IrSiY
Band gap: 0 eV

Y₂C₂Br₂
Band gap: 0 eV